Reported measurements

compound, source, Debye temperature [K]
"Na (Im-3m, bcc, from zero-point energy of measured phonon spectrum, not from specific heat, 90 K)", experimental, 163
LaRh2Si2, experimental, 330
Rb, experimental, 55.5
Nd1.143Fe4B4 (calorimetric), experimental, 540
"Zn (low-temperature limit, calorimetric)", experimental, 327
"ZnSnAs2 (I-42d, chalcopyrite, 0 K value, calorimetric)", experimental, 271
Nb0.25V0.75 (calorimetric), experimental, 319
"MnO (Fm-3m, rock salt, Hill average from single-crystal constants, elastic, 296 K)", experimental, 534.5
Y2O3, experimental, 465
"CsBr (approximate high-temperature limit, calorimetric)", experimental, 144
"RbBr (fit at T near theta/2, calorimetric)", experimental, 130
"Cu (Fm-3m, fcc, elastic)", experimental, 365
Nb3Ge, experimental, 302
CaB6, experimental, 1085
"NH4Ga(SO4)2(H2O)12 (counted per ion, not per atom, elastic)", experimental, 140
Cd (hexagonal), experimental, 190